Rb2Ag2GeSe4 is characterized by a bandgap of approximately 1.83 eV. AgMo6Se8 has no bandgap: it is a metal.